Laboratory data

RbI (at 10000 nm, cubic) | lab-measured | refractive index 1.608
Ca4MgAl2Si3O14 (at 589 nm, in the basal plane) | lab-measured | refractive index 1.653
C (Fd-3m, diamond, stated as averaged over solar spectrum) | lab-measured | refractive index 2.419
Ba2Ti(SiO4)2 (at 589 nm, least principal value) | lab-measured | refractive index 1.765
Ca1.97Al1.59Mn1.45Si2.98O12(OH) (at 589 nm, epidote, synthetic, greatest principal value) | lab-measured | refractive index 1.852
CdS (at 589 nm, greenockite, greatest principal value) | lab-measured | refractive index 2.529
KCl (at 1014 nm) | lab-measured | refractive index 1.4795
BaTiO3 (at 633 nm, ferroelectric perovskite, 4mm, along c) | lab-measured | refractive index 2.33
GaP (at the band-gap photon energy) | lab-measured | refractive index 3.5
ZnO (at 589 nm, in the basal plane, 298 K) | lab-measured | refractive index 2.009
Na2B4O7(H2O)10 (at 589 nm, borax, single value) | lab-measured | refractive index 1.469
NaCa2Mg5Si7BO22F2 (at 589 nm, fluor-boron-edenite, monoclinic amphibole, least principal value) | lab-measured | refractive index 1.588
C (Fd-3m, at 2500 nm, diamond) | lab-measured | refractive index 2.3786
Fe(UO2)2(PO4)2(H2O)8 (P21/m, at 589 nm, bassetite, synthetic, approximate, least principal value) | lab-measured | refractive index 1.561
LiIO3 (α, along c) | lab-measured | refractive index 1.7165
NaK3(SO4)2 (at 589 nm, along c) | lab-measured | refractive index 1.498
FePO4(H2O)2 (at 589 nm, metastrengite (phosphosiderite), middle principal value) | lab-measured | refractive index 1.725
InSb (infrared) | lab-measured | refractive index 4
Be3Al2Si6O18 (beryl, emerald, green light, along c) | lab-measured | refractive index 1.578
TiO2 (Pbca, at 607 nm, brookite, least principal value, 298 K) | lab-measured | refractive index 2.5718
Si (at 1357 nm) | lab-measured | refractive index 3.4975
Ca2(HPO4)(SO4)(H2O)4 (Cc, at 589 nm, ardealite, greatest principal value) | lab-measured | refractive index 1.546
AlH(UO2)(PO4)(OH)3(H2O)4 (at 589 nm, ranunculite, middle principal value) | lab-measured | refractive index 1.664
LiF (at 400 nm, read from a plotted curve) | lab-measured | refractive index 1.398
CsIn(SO4)2(H2O)12 (at 656 nm, alum, relative to air, 290 to 295 K) | lab-measured | refractive index 1.4628
In (at 710 nm, 298 K) | lab-measured | refractive index 1.38
AgFe3(SO4)2(OH)6 (at 589 nm, argentojarosite, along c) | lab-measured | refractive index 1.785
CaSO4(H2O)2 (at 535 nm, gypsum, middle principal value) | lab-measured | refractive index 1.5251
ZrSiO4 (at 589 nm, zircon, least principal value) | lab-measured | refractive index 1.93
KMg3(AlSi3O10)(OH)2 (C2/m, at 589 nm, phlogopite, least principal value) | lab-measured | refractive index 1.56
HfO2 | lab-measured | refractive index 2.24
Sm(BrO3)3(H2O)9 (at 486 nm, hexagonal, in the basal plane) | lab-measured | refractive index 1.614